{"formula": "Mo (polycrystal, 298 K)", "source": "measured", "bulk modulus [GPa]": 260}
{"formula": "CoSb3 (Im-3, skutterudite)", "source": "measured", "bulk modulus [GPa]": 90}
{"formula": "GaAs (F-43m, zincblende)", "source": "measured", "bulk modulus [GPa]": 76.9}
{"formula": "PbO (massicot, isothermal)", "source": "measured", "bulk modulus [GPa]": 23}
{"formula": "Cr2O3 (R-3c, eskolaite, adiabatic, 298 K)", "source": "measured", "bulk modulus [GPa]": 234}
{"formula": "Zr0.92Y0.16O2.08 (Fm-3m, fluorite, adiabatic, 298 K)", "source": "measured", "bulk modulus [GPa]": 196.7}
{"formula": "InSb", "source": "measured", "bulk modulus [GPa]": 46.7}
{"formula": "KTaO3 (Pm-3m, cubic perovskite, adiabatic)", "source": "measured", "bulk modulus [GPa]": 235}
{"formula": "V", "source": "measured", "bulk modulus [GPa]": 162}
{"formula": "Ge (Fd-3m, diamond)", "source": "measured", "bulk modulus [GPa]": 75.15}
{"formula": "CdS", "source": "measured", "bulk modulus [GPa]": 59}
{"formula": "Xe (solid)", "source": "measured", "bulk modulus [GPa]": 3.61}
{"formula": "MgO (powder, periclase, isothermal)", "source": "measured", "bulk modulus [GPa]": 156}
{"formula": "Ba8Si46 (298 K)", "source": "measured", "bulk modulus [GPa]": 93}
{"formula": "Nb2SnC (MAX phase)", "source": "measured", "bulk modulus [GPa]": 180}
{"formula": "FeS (FeS IV (HPP), high-pressure phase, EOS fit extrapolated to zero pressure, 800 K)", "source": "measured", "bulk modulus [GPa]": 54}